Values from experiment

According to lab measurements, Ge (infrared window) has a refractive index of 4.
According to lab measurements, Y3Al5O12 (at 1064 nm, Nd-doped) has a refractive index of 1.83.